Laboratory data

According to lab measurements, HgBa2CuO4 (Hg-1201, with excess oxygen) has a superconducting temperature of 94 K.
In the laboratory, NdFeAsO0.89F0.11 shows a superconducting temperature of 52 K.
According to lab measurements, Na2RbC60 (Pa-3, primitive cubic) has a superconducting temperature of 3.5 K.
According to lab measurements, Mo6Se7.6S0.4 (polycrystal) has a superconducting temperature of 5.25 K.
In the laboratory, Nb3Ga (stoichiometric) shows a superconducting temperature of 21 K.
In the laboratory, CuRh2Se4 (Fd-3m, spinel) shows a superconducting temperature of 3.5 K.
In the laboratory, HgBa2Ca2Cu3O8 (film, Hg-1223, 266 nm thick film, made by cation exchange) shows a superconducting temperature of 132 K.
In the laboratory, Be (amorphous, film, film about 100 A thick, condensed on helium-cooled surface) shows a superconducting temperature of 9 K.
In the laboratory, Hg0.4Ce0.5Sr2.5Ca0.5Cu2.1O7 (1212, onset, as-synthesised) shows a superconducting temperature of 51 K.
According to lab measurements, FeSe (β) has a superconducting temperature of 8.7 K.
In the laboratory, HgBa2Ca2Cu3O8 (1223, after annealing, onset) shows a superconducting temperature of 134 K.
According to lab measurements, InN has a superconducting temperature of 3 K.